| formula | magnetic order, measured |
|---|---|
| LaVO3 (orthorhombic perovskite, canted) | antiferromagnetic |
| Mn2.1Sn0.9O4 (Fd-3m, spinel) | ferrimagnetic |
| CrCl3 (ferromagnetic layers coupled antiferromagnetically) | antiferromagnetic |
| CoCl2 (hexagonal layer magnetic ion lattice) | antiferromagnetic |
| LaMnO3 (Pnma, orthorhombic, noncollinear, weak spontaneous moment) | antiferromagnetic |
| Ho (conical, below 19 K; helical from 19 to 130 K) | ferromagnetic |
| La2CuO4 (layered perovskite) | antiferromagnetic |
| Mn1.80Co0.20Sb (ferrimagnetic above about 160 K) | antiferromagnetic |
| Fe3O4 (powder, inverse spinel, 298 K) | ferrimagnetic |
| UPt3 (very small ordered moment, coexists with superconductivity) | antiferromagnetic |
| FeTiO3 (R-3, ilmenite) | antiferromagnetic |
| Sr2IrO4 (I41/acd, K2NiF4-related, canted, zero field, 10 K) | antiferromagnetic |
| Zn0.978Mn0.022O (film) | ferromagnetic |
| YMnO3 (three sublattices rotated by 120 degrees) | antiferromagnetic |
| TbAs (1.6 K) | antiferromagnetic |
| K5V3F14 | ferrimagnetic |
| Gd2RhSi3 (AlB2-derived hexagonal) | antiferromagnetic |
| Cu2OSeO3 (P213, three-up one-down, with long-period helical modulation) | ferrimagnetic |
| La0.6Ca0.4MnO3 (ceramic, perovskite) | ferromagnetic |
| LaSr2Mn2O7 (A-type, minor CE-type phase at intermediate temperatures) | antiferromagnetic |
| HoFeO3 (Pnma, with weak ferromagnetic moment) | antiferromagnetic |
| TbCr2Si2 | antiferromagnetic |
| UGe2 (Cmcm, ZrSi2 type) | ferromagnetic |
| CeCo3.6Fe0.4B (P6/mmm, CeCo4B type) | ferromagnetic |